What is the band gap of Sc2O3? It is about 6.0 eV.

The valence and conduction bands of Pb5Ge3O11 are separated by 3.2 eV.